Laboratory data

[measured] SmFe4P12 (filled skutterudite): magnetic order = ferromagnetic
[measured] Mn0.965Co1.035Ge (Pnma, polycrystal, orthorhombic TiNiSi type): magnetic order = ferromagnetic
[measured] Nd (P63/mmc, double hcp, sinusoidal, moments normal to c): magnetic order = antiferromagnetic
[measured] SrFe12O19 (magnetoplumbite): magnetic order = ferrimagnetic